Reported measurements

## Mn (monolayer, single atomic layer on W(110))
Experimental results
magnetic order: antiferromagnetic

## ScMnO3 (P63cm, hexagonal, LuMnO3 type)
Experimental results
magnetic order: antiferromagnetic

## YFeWO6 (Pna21)
Experimental results
magnetic order: antiferromagnetic

## Gd2CuO4 (T' structure, order of Cu moments)
Experimental results
magnetic order: antiferromagnetic

## SrRuO3 (GdFeO3 type, orthorhombic)
Experimental results
magnetic order: ferromagnetic

## NdMn2Ge1.6Si0.4 (conical ferromagnetic Mn order, Nd sublattice ferromagnetic, 6 K)
Experimental results
magnetic order: ferromagnetic

## Mn (I-43m, α, complex triangular structure)
Experimental results
magnetic order: antiferromagnetic

## Tb0.2Gd0.8 (P63/mmc, hcp)
Experimental results
magnetic order: ferromagnetic